Experimental results

| composition | refractive index, lab-measured |
|---|---|
| K2La(NO3)5(H2O)2 (at 1050 nm, least principal value) | 1.4857 |
| ZnTe (film, at 600 nm) | 3.2 |
| CaAl4O7 (at 589 nm, middle principal value) | 1.617 |
| LiAlSiO4 (at 589 nm, uniaxial form, in the basal plane) | 1.524 |
| In (film, at 600 nm, 295 K) | 0.795 |
| La2O3 (film, at 550 nm, substrate at about 300 C) | 1.95 |
| PbSO4 (at 589 nm, orthorhombic, least principal value) | 1.878 |
| Al(SO4)(OH)(H2O)5 (P21/c, at 589 nm, jurbanite, least principal value) | 1.459 |